Band gap
- B₂O₃: 9.0 eV
- BaTa₂O₆: 4.1 eV